Experimental results

Measurements on Ar (solid, self-diffusion, for Ar) yield an activation energy of diffusion of 4.15 kcal/mol.
Measurements on Cr (for Cr, 1373 to 2093 K) yield an activation energy of diffusion of 104 kcal/mol.
Measurements on Al (fcc, for Al) yield an activation energy of diffusion of 28.8 kcal/mol.
By experiment, one obtains for Co0.9959W0.0026Fe0.0015 (for W, 1423 to 1623 K) an activation energy of diffusion of 68 kcal/mol.
Measurements on W (bcc, low-temperature term of two-exponential fit, for W) yield an activation energy of diffusion of 113.8 kcal/mol.
By experiment, one obtains for Co (polycrystal, single fit to ferromagnetic and paramagnetic regions, for Co, 1045 to 1570 K) an activation energy of diffusion of 65.5 kcal/mol.
By experiment, one obtains for Na2Al2Si3O10(H2O)2 (natrolite, self-diffusion of zeolitic water, for H2O) an activation energy of diffusion of 15 kcal/mol.
Measurements on Al (interdiffusion, up to solubility limit, for Li, 690 to 870 K) yield an activation energy of diffusion of 33.3 kcal/mol.
Measurements on MgO (in Ar, for Mg) yield an activation energy of diffusion of 63.5 kcal/mol.
By experiment, one obtains for Ag0.876In0.124 (for In, 773 to 1173 K) an activation energy of diffusion of 38.39 kcal/mol.
Measurements on Ti (polycrystal, β, low-energy term of two-exponential fit, for Nb, 1273 to 1923 K) yield an activation energy of diffusion of 34.9 kcal/mol.
By experiment, one obtains for NiCr2O4 (for O) an activation energy of diffusion of 54 kcal/mol.